Measured properties

compound & method & bulk modulus [GPa] \\
\hline
Cu (298 K) & experiment & 133.3 \\
Fe0.94O (Fm-3m, halite) & experiment & 153 \\
Ce3Pd20Ge6 (approximate value, 150 K) & experiment & 137.5 \\
Ru & experiment & 316 \\
Pt (300 K) & experiment & 278.3 \\
SiO2 (C2/c, coesite, adiabatic, Hill average from single-crystal constants, 298 K) & experiment & 113.79 \\
InSb (cubic, from single-crystal elastic constants, 298 K) & experiment & 46.9 \\
CaO (Fm-3m, rock salt, isothermal, from single-crystal elastic constants, 298 K) & experiment & 111.27 \\
BaF2 (Fm-3m, fluorite, isothermal, converted from adiabatic, 298 K) & experiment & 56.26 \\
ZnO (P63mc, wurtzite) & experiment & 139.4 \\
Kr (solid, 110 K) & experiment & 1.58 \\
Cu (approximate value) & experiment & 131 \\
Fe2SiO4 (Fd-3m, powder, spinel, pressure derivative assumed 4) & experiment & 212 \\
LiCl (Fm-3m, rock-salt) & experiment & 36.9 \\
GaAs & experiment & 74.8 \\
GaN (300 K) & experiment & 204 \\